Reported measurements

Experiment gives MgO (Fm-3m, NaCl type) a Debye temperature of 729 K.

Experiments find that Hf0.30Ta0.70 (Im-3m, A2 (bcc), low-temperature limit, calorimetric) has a Debye temperature of 209 K.

Experiments find that Cu (high-temperature harmonic value, from entropy corrected to fixed volume, calorimetric) has a Debye temperature of 318 K.

Experiments find that Pu (monoclinic) has a Debye temperature of 176 K.

Experiment gives Cr (low-temperature limit, calorimetric) a Debye temperature of 585 K.

Experiment gives InSb (from measurements near half the Debye temperature) a Debye temperature of 200 K.

Experiments find that KCl (from low-temperature specific heat, calorimetric) has a Debye temperature of 230 K.

Experiments find that V has a Debye temperature of 399 K.

Experiments find that Si (low-temperature value) has a Debye temperature of 645 K.

Experiment gives Pu (calorimetric) a Debye temperature of 162 K.

Experiments find that EuRu4Sb12 (filled skutterudite, with separate Einstein mode, calorimetric) has a Debye temperature of 262 K.

Experiments find that Ag (zero-temperature limit, elastic) has a Debye temperature of 227.3 K.

Experiments find that C (Fd-3m, diamond, Debye-model fit to molar specific heat, calorimetric) has a Debye temperature of 1890 K.

Experiments find that C (diamond, low-temperature limit, calorimetric) has a Debye temperature of 2200 K.

Experiment gives Ag (from T^3 law near 0 K, calorimetric) a Debye temperature of 226 K.

Experiments find that Ti0.25Nb0.75 (calorimetric) has a Debye temperature of 265 K.